Values from experiment

compound & method & zone-centre TO phonon [meV] \\
\hline
Ga0.47Al0.53As (GaAs-like mode, 300 K) & experiment & 32 \\
InAs (300 K) & experiment & 27 \\